Measured properties

Experiment gives KHg(SCN)3 (at 589 nm, middle principal value) a refractive index of 1.843.
Experiments find that ZnTe (zincblende, 300 K) has a refractive index of 2.7.
Experiments find that Ge (at 413.3 nm) has a refractive index of 4.08.
Experiment gives SiO2 (amorphous, transparency range) a refractive index of 1.45.
Experiment gives NaAlSi3O8 (P-1, at 589 nm, albite, natural, Ab 97.0 mol%, greatest principal value) a refractive index of 1.54.
Experiments find that Ca0.4Fe1.6Si2O6 (at 589 nm, clinopyroxene, least principal value) has a refractive index of 1.75.
Experiments find that LiB3O5 (long-wavelength electronic limit n_inf, extrapolated, greatest principal value) has a refractive index of 1.612.
Experiment gives CsF (at 589 nm, cubic, 298 K) a refractive index of 1.477.
Experiment gives InP (F-43m, zincblende) a refractive index of 3.26.
Experiment gives KCaMgAl5Si13O36(H2O)15 (P-6m2, at 589 nm, offretite, along c) a refractive index of 1.486.
Experiments find that ZnSe (film, at 633 nm) has a refractive index of 2.58.
Experiment gives SiC (at 632 nm) a refractive index of 2.64.